Laboratory data

compound	refractive index (experimental)
MgSe (at 589 nm)	2.42